Values from experiment

compound, source, static permittivity
"Ba4(Sm0.9Bi0.1)9.333Ti18O54 (ceramic, microwave frequency)", experimental, 84.1
"BaTiO3 (ceramic, 93% dense, blacklight sintered, 298 K)", experimental, 5000
"Ca3(VO4)2 (R3c, II, trigonal, at 10 MHz, along c, 293 K)", experimental, 10.62
"Al2O3 (ceramic, 99.5% Al2O3, dense, at 10 MHz, 573 K)", experimental, 9.92
"KNbO3 (orthorhombic mm2, constant stress (unclamped), along c)", experimental, 44
"Ba2NaNb5O15 (unclamped, eps22, along b)", experimental, 228
"Bi0.7Ba0.3Fe0.65Ti0.325Zn0.025O3 (ceramic, doped with 1 mol% MnO2)", experimental, 650
"Ba3ZnTa2O9 (ceramic, 2:1 ordered perovskite, microwave frequency (GHz))", experimental, 29
CdTe, experimental, 9.8
CaCO3 (aragonite), experimental, 7.4
"CaYAlO4 (ceramic, microwave dielectric ceramic)", experimental, 18.9
"MgO (cubic, at 1 MHz, 298 K)", experimental, 9.65
"LiTaO3 (along polar axis, well below Curie temperature, along c)", experimental, 46
"GaAs (zincblende, 298 K)", experimental, 13.1
"BaF2 (Fm-3m, fluorite, at 2 MHz)", experimental, 7.33
CdSe (300 K), experimental, 10.2
"(Ni0.333Nb0.667)0.5Ti0.5O2 (ceramic, microwave frequency)", experimental, 83.1
"K0.45Na0.45Li0.05Ag0.05Nb0.95Ta0.05O3 (ceramic, perovskite, at 1 kHz, 298 K)", experimental, 975
"PbZr0.44Ti0.48(Ni0.33Sb0.67)0.08O3 (ceramic, poled, along poling axis)", experimental, 1840
"Sm0.1Y0.9TiNbO6 (ceramic, at microwave frequency)", experimental, 19
"CaSO4(H2O)2 (tensor component 22, 298 K)", experimental, 5.24
Pb0.98Ca0.02ZrO3 (ceramic), experimental, 99
"Zr0.8Sn0.2TiO4 (ceramic, microwave frequency, undoped, sintered 1600 °C/4 h)", experimental, 38.9
"ZnS (cubic, 298 K)", experimental, 8.37